{"formula": "HoMnO3", "source": "measured", "magnetic order": "antiferromagnetic"}
{"formula": "Fe9S10 (5c pyrrhotite, weak ferrimagnetism superimposed)", "source": "measured", "magnetic order": "antiferromagnetic"}
{"formula": "Ni3(Cr(CN)6)2(H2O)12", "source": "measured", "magnetic order": "ferromagnetic"}
{"formula": "BaMnO3", "source": "measured", "magnetic order": "antiferromagnetic"}
{"formula": "Ge0.5Mn0.5Te", "source": "measured", "magnetic order": "ferromagnetic"}
{"formula": "Gd0.2Y0.8Ag (crystalline alloy, noncollinear moments)", "source": "measured", "magnetic order": "antiferromagnetic"}
{"formula": "Sr4Ru3O10 (itinerant, easy axis c, metamagnetic in basal plane, along c)", "source": "measured", "magnetic order": "ferromagnetic"}
{"formula": "MnWO4 (P2/c, wolframite)", "source": "measured", "magnetic order": "antiferromagnetic"}
{"formula": "Fe0.64Ni0.36", "source": "measured", "magnetic order": "ferromagnetic"}
{"formula": "Pr0.8Eu0.2Co2P2 (I4/mmm, ThCr2Si2 type, Co 3d sublattice ordering)", "source": "measured", "magnetic order": "ferromagnetic"}
{"formula": "CrSBr (bilayer and thicker flakes, ferromagnetic layers coupled antiferromagnetically)", "source": "measured", "magnetic order": "antiferromagnetic"}
{"formula": "PrFeO3 (orthorhombic distorted perovskite, Fe spins slightly canted, weak ferromagnetism)", "source": "measured", "magnetic order": "antiferromagnetic"}
{"formula": "UAs (Fm-3m, rock-salt, double-k type-I, spins along [110])", "source": "measured", "magnetic order": "antiferromagnetic"}
{"formula": "TmMnO3 (orthorhombic perovskite, E-type)", "source": "measured", "magnetic order": "antiferromagnetic"}
{"formula": "NaCoF3", "source": "measured", "magnetic order": "antiferromagnetic"}
{"formula": "MnS (F-43m, β (B3))", "source": "measured", "magnetic order": "antiferromagnetic"}
{"formula": "TmAl2 (polycrystal, canted below 3.26 K, collinear above)", "source": "measured", "magnetic order": "ferromagnetic"}
{"formula": "Fe7S8 (pyrrhotine)", "source": "measured", "magnetic order": "ferrimagnetic"}
{"formula": "Ba2Zn2Fe28O46 (X-type hexaferrite)", "source": "measured", "magnetic order": "ferrimagnetic"}
{"formula": "Fe0.5CrSe2", "source": "measured", "magnetic order": "antiferromagnetic"}
{"formula": "MnCo0.53Fe0.47P (polycrystal, zero field, below transition to ferromagnetic phase, 255 K)", "source": "measured", "magnetic order": "antiferromagnetic"}
{"formula": "FeTiO3 (ilmenite, spins parallel to [001])", "source": "measured", "magnetic order": "antiferromagnetic"}
{"formula": "BiFeO3 (canted, small net moment)", "source": "measured", "magnetic order": "antiferromagnetic"}
{"formula": "Tm2Fe3Si5", "source": "measured", "magnetic order": "antiferromagnetic"}